Reported measurements

- NaBi(MoO4)2 (I41/a, at 643.8 nm, scheelite type, in the basal plane): refractive index (measured) 2.307